compound	cohesive energy (measured) [kJ/mol]
U (enthalpy of atomization at 298.15 K, 298.15 K)	535.6
Mn (enthalpy of atomization at 25 °C, 298 K)	285
Am (enthalpy of sublimation)	285
Pb (standard enthalpy of atomisation from the element's standard state, not 0 K energy)	195
K (sublimation enthalpy, standard state)	89.5
Pr (standard enthalpy of atomization)	356
K (enthalpy of atomisation at 298 K, 298 K)	89.24
Sc (atomisation enthalpy at 298 K, from standard state, 298 K)	377.8
Mn (enthalpy of atomisation)	283.3
Ba (atomisation enthalpy at 298 K, 298 K)	176
Ta (heat of sublimation at 0 K, 0 K)	780
Co (enthalpy of atomisation at 298.15 K, 298 K)	422.6
Ag (enthalpy of atomisation at 298 K, 298 K)	284.9
U (sublimation enthalpy to monatomic gas at 298 K, 298 K)	535.6
S (enthalpy of atomization from standard state, 298 K)	279
Be (enthalpy of atomization at 298 K, 298 K)	321
Ir (atomization enthalpy at 25 C, 298 K)	669
Zn (sublimation enthalpy at 298 K, 298 K)	130.5
Sc (heat of sublimation)	380.7
W (heat of atomization at 298 K, 298 K)	837
Na (bcc, 0 K)	108
Gd (enthalpy of atomization at 298 K, 298 K)	397.5
Ca (atomization enthalpy at 0 K, 0 K)	178
ZnS (zinc blende)	609